As measured, S (α-orthorhombic, 298.16 K) is found to have a heat capacity of 5.416 cal/(mol K).

As measured, Na2B4O7(H2O)10 (292 to 323 K) is found to have a heat capacity of 147 cal/(mol K).

CuO (mean value over a temperature interval, 295 K) was studied experimentally, and its heat capacity equals 10.39 cal/(mol K).

As measured, NdSe (298 K) is found to have a heat capacity of 11.797 cal/(mol K).

Ni (Mond nickel, 99.51% Ni, 300 K) was studied experimentally, and its heat capacity equals 6.25 cal/(mol K).

As measured, Be3N2 (α, cubic, 298 K) is found to have a heat capacity of 15.38 cal/(mol K).

As measured, Rb (298 to 312 K) is found to have a heat capacity of 7.58 cal/(mol K).

As measured, La2S3 (298 K) is found to have a heat capacity of 28.894 cal/(mol K).